formula	work of adhesion (experimental) [J/m²]
C (diamond, liquid metal, with Sb, 1173 K)	0.18
Al2O3 (liquid metal, no Ti added, with Cu, 1423 K)	0.461